| composition | unit cell, experimental |
|---|---|
| Pb2Sr2CeCu3O8 (powder) | a = 5.431 Å, b = 5.474 Å, c = 15.824 Å |
| BaF2 (cubic, 300 K) | a = 6.2 Å |
| SrCl2(H2O)6 (P321) | a = 7.963 Å, c = 4.125 Å |
| LaGaO3 (perovskite, cubic perovskite cell) | a = 3.9 Å |